Experimental results

Ni ((111) face, ferromagnetic; relaxed modulus for {111}<11-2> slip system, derived from measured elastic constants, not polycrystal average, along [11-2]) by measurement -> shear modulus 68.8 GPa
W by measurement -> shear modulus 158 GPa
Zr0.92Y0.16O2.08 (Fm-3m, fluorite, Hill average of single-crystal elastic constants, 273 K) by measurement -> shear modulus 84.5 GPa
Ca5(PO4)3OH (hydroxyapatite, mineral) by measurement -> shear modulus 44.5 GPa
LiCl (Fm-3m, rock salt, Hill average of measured single-crystal constants, 300 K) by measurement -> shear modulus 20.04 GPa
KBr (polycrystal, 298 K) by measurement -> shear modulus 7.8 GPa
TiC (Fm-3m, NaCl type) by measurement -> shear modulus 186 GPa
Ni (99.7% purity, 273 K) by measurement -> shear modulus 75.51 GPa
Al2O3 (R-3c, ceramic, α, 99.9% pure, 3.99 g/cm3, grain size 15-45 um) by measurement -> shear modulus 162 GPa
(Y2O3)0.995(ThO2)0.005 (ceramic, Y2O3 doped with 0.5 mol% ThO2) by measurement -> shear modulus 67.37 GPa
MgSiO3 (orthorhombic perovskite) by measurement -> shear modulus 184 GPa
Fe (polycrystal, bcc) by measurement -> shear modulus 81.9 GPa
Na6Si8O19 (amorphous) by measurement -> shear modulus 22 GPa
SrSO4 (celestite, isotropic polycrystalline average) by measurement -> shear modulus 21.4 GPa
NbC (300 K) by measurement -> shear modulus 188 GPa
Al67Ti25Fe8 (Pm-3m, L1_2, 298 K) by measurement -> shear modulus 84 GPa
Bi by measurement -> shear modulus 12.8 GPa
CdTe (F-43m, zincblende, on (111) plane, derived from elastic constants, along in (111) plane) by measurement -> shear modulus 12.21 GPa
PbF2 (Fm-3m, fluorite, Hill average of single-crystal constants, 298 K) by measurement -> shear modulus 22.43 GPa
NiCoCrMn (polycrystal) by measurement -> shear modulus 78 GPa
Al2SiO5 (sillimanite, Voigt average from single-crystal constants) by measurement -> shear modulus 95.1 GPa
BaF2 (Fm-3m, fluorite) by measurement -> shear modulus 25.1 GPa
Cu (polycrystal, rolled) by measurement -> shear modulus 46 GPa
KI (cubic) by measurement -> shear modulus 6.2 GPa
Cu (Voigt average from single-crystal elastic constants) by measurement -> shear modulus 54.6 GPa
CaMg(CO3)2 (dolomite, isotropic polycrystal average) by measurement -> shear modulus 49.7 GPa
Sn (I41/amd, polycrystal, β (white)) by measurement -> shear modulus 21 GPa
AlSb (polycrystal, 298 K) by measurement -> shear modulus 33 GPa
NaCl (Fm-3m, rock salt, Hill average of measured single-crystal constants, 300 K) by measurement -> shear modulus 14.74 GPa
CsI (Hill average of single-crystal elastic constants, 298 K) by measurement -> shear modulus 7.4 GPa
Al (polycrystal, 99.5% purity) by measurement -> shear modulus 27 GPa
Pb (polycrystal) by measurement -> shear modulus 7.1 GPa